Measured properties

LiNiO2 (layered, 2p3/2, Ni3+, for Ni) by measurement -> core-level binding energy 855.4 eV
Ce2(CO3)3 (3d5/2, for Ce) by measurement -> core-level binding energy 885 eV
Te (3p1/2, from valence band top, for Te) by measurement -> core-level binding energy 870.8 eV
Ca (3p3/2, for Ca) by measurement -> core-level binding energy 25.1 eV
Ni(OH)2 (β, 2p3/2, flakes coated with amorphous VOx, for Ni) by measurement -> core-level binding energy 855.65 eV
Au (polycrystal, 4f5/2, relative to Fermi energy, for Au) by measurement -> core-level binding energy 87.7 eV
Au (5s, for Au) by measurement -> core-level binding energy 110 eV
Cu (2p1/2, relative to Fermi level, for Cu) by measurement -> core-level binding energy 952.3 eV
NaF (1s, for Na) by measurement -> core-level binding energy 1074.2 eV
CsBr (3d5/2, for Cs) by measurement -> core-level binding energy 724 eV
Tm (4d, doublet unresolved, for Tm) by measurement -> core-level binding energy 175.5 eV
Hf(Si0.5As0.5)As (ZrSiS type, 2p3/2, for Si) by measurement -> core-level binding energy 98.9 eV